CeNi2Sn2 (CaBe2Ge2 type, for Ce) | measured | effective paramagnetic moment 2.6 μB
DyRh2Ge2 (for Dy) | measured | effective paramagnetic moment 11 μB
Na2TbO3 (R-3m, α-NaFeO2 type, for Tb) | measured | effective paramagnetic moment 7.8 μB
CeSb (Fm-3m, NaCl type, for Ce) | measured | effective paramagnetic moment 2.6 μB